Experiments find that Fe0.1Ni0.9 (polycrystal, for W) has an activation energy of diffusion of 300 kJ/mol. Experiment gives Ni64Zr36 (amorphous, at H/M = 0.25, for H) an activation energy of diffusion of 33 kJ/mol. Experiments find that Fe (α, for Fe, 973 to 1063 K) has an activation energy of diffusion of 251 kJ/mol. Experiments find that Be (for Ag, 923 to 1173 K) has an activation energy of diffusion of 181 kJ/mol. Experiment gives Li (for Na, 330 to 450 K) an activation energy of diffusion of 53 kJ/mol. Experiments find that Pb (for Sb, 461 to 588 K) has an activation energy of diffusion of 93 kJ/mol. Experiment gives Ba0.5Sr0.5Co0.8Fe0.2O3 (cubic perovskite, chemical diffusion coefficient, not tracer; oxygen-deficient (O3-delta), for O, 823 to 998 K) an activation energy of diffusion of 86 kJ/mol. Experiments find that CaAl2Si4O12(H2O)6 (chabazite, self-diffusion, for Ca) has an activation energy of diffusion of 77 kJ/mol. Experiments find that Sb (trigonal, for Sb, in the basal plane, 773 to 903 K) has an activation energy of diffusion of 150 kJ/mol. Experiment gives CoFe (Pm-3m, polycrystal, CsCl, for Co, 928 to 995 K) an activation energy of diffusion of 557 kJ/mol. Experiment gives KAlSi3O8 (orthoclase, for Ar) an activation energy of diffusion of 183 kJ/mol. Experiment gives Cu (for Nb, 1080 to 1179 K) an activation energy of diffusion of 251 kJ/mol. Experiments find that Mg2SiO4 (olivine, Co-Mg interdiffusion, extrapolated to pure Mg2SiO4, in air, for Co, along c, 1423 to 1573 K) has an activation energy of diffusion of 196 kJ/mol. Experiments find that Cu0.771Ni0.229 (for Ni, 1203 to 1386 K) has an activation energy of diffusion of 208 kJ/mol. Experiments find that CdS (for P, 1073 to 1273 K) has an activation energy of diffusion of 154 kJ/mol. Experiments find that TiO2 (for O, 1223 to 1673 K) has an activation energy of diffusion of 276 kJ/mol. Experiments find that Be (for Be, in the basal plane, 836 to 1343 K) has an activation energy of diffusion of 157 kJ/mol. Experiment gives Cu (fcc, for Cu) an activation energy of diffusion of 197 kJ/mol. Experiments find that Cr0.69Fe0.31 (for Cr, 1223 to 1593 K) has an activation energy of diffusion of 316 kJ/mol. Experiments find that Ta (interstitial O, anelastic relaxation peak, 0.081% O, for O, 410 K) has an activation energy of diffusion of 105 kJ/mol. Experiments find that Ag (for As, 915 to 1213 K) has an activation energy of diffusion of 150 kJ/mol. Experiments find that W (polycrystal, for U, 1973 to 2473 K) has an activation energy of diffusion of 433 kJ/mol. Experiment gives (ZrO2)0.905(Y2O3)0.095 (C18O2 exchange gas, for O) an activation energy of diffusion of 114 kJ/mol. Experiment gives Ta (bcc, for H) an activation energy of diffusion of 14 kJ/mol. Experiment gives U0.39Zr0.61 (polycrystal, for Zr, 1173 to 1338 K) an activation energy of diffusion of 146 kJ/mol. Experiments find that NaAlSiO4 (nepheline, for Na) has an activation energy of diffusion of 142 kJ/mol. Experiments find that CaF2 (for Kr, 1213 to 1593 K) has an activation energy of diffusion of 328 kJ/mol. Experiments find that Al (for Si) has an activation energy of diffusion of 124 kJ/mol. Experiments find that Ag (volume self-diffusion, for Ag) has an activation energy of diffusion of 192 kJ/mol. Experiment gives Fe (lattice diffusion, T >= 325 K, for H) an activation energy of diffusion of 6.9 kJ/mol. Experiments find that Fe0.75Mn0.25 (γ, chemical interdiffusion coefficient, for Mn, 1283 to 1523 K) has an activation energy of diffusion of 297 kJ/mol. Experiment gives Be (polycrystal, for Fe, 973 to 1349 K) an activation energy of diffusion of 217 kJ/mol.